Laboratory data

- Au ((100) face): work function (experimental) 5.22 eV
- Yb (polycrystal): work function (experimental) 2.9 eV
- Rb (bcc): work function (experimental) 2.16 eV
- W (Im-3m, (111) face, bcc): work function (experimental) 4.41 eV